Measured properties

TiN (film, fcc, RF magnetron sputtered) by measurement -> nanoindentation hardness 21 GPa
CrN (film) by measurement -> nanoindentation hardness 16.7 GPa